Laboratory data

As measured, Si (for Fe) is found to have a defect level below the conduction band of 0.27 eV. CdTe (donor, substitutional, for Al) was studied experimentally, and its defect level below the conduction band equals 0.014 eV. As measured, GaAs (deep donor, for As antisite (EL2)) is found to have a defect level below the conduction band of 0.75 eV. CaF2 (divalent rare-earth ion, photoionization threshold, for Ho, 300 K) was studied experimentally, and its defect level below the conduction band equals 1.75 eV. As measured, Si (-/0 transition, emission activation energy, for Mn) is found to have a defect level below the conduction band of 0.11 eV. As measured, InP (deep acceptor, Fe3+/Fe2+, for Fe) is found to have a defect level below the conduction band of 0.56 eV. As measured, GaP (F-43m, zincblende, shallow donor, Ga site, for Ge) is found to have a defect level below the conduction band of 0.204 eV. As measured, Si (trap E170', apparent activation energy, for TiH2 complex) is found to have a defect level below the conduction band of 0.37 eV. Si (donor, singly ionized pair, for S pair) was studied experimentally, and its defect level below the conduction band equals 0.37 eV. Si (acceptor, (-/0) transition, for B interstitial) was studied experimentally, and its defect level below the conduction band equals 0.37 eV. As measured, GaP (deep acceptor on Ga site, Fe2+ (5E) level to conduction band, optical, for Fe) is found to have a defect level below the conduction band of 1.4 eV. Si (donor, 0/+, for Mn) was studied experimentally, and its defect level below the conduction band equals 0.42 eV. HfO2 (film, nanocrystalline film, approximate, for grain-boundary defect) was studied experimentally, and its defect level below the conduction band equals 0.6 eV. As measured, GaP (deep donor, O0/O+ transition, P site, for O) is found to have a defect level below the conduction band of 0.898 eV. SiC (6H, donor, for V) was studied experimentally, and its defect level below the conduction band equals 1.42 eV. Ge (second acceptor level, Au2-, substitutional, for Au) was studied experimentally, and its defect level below the conduction band equals 0.2 eV.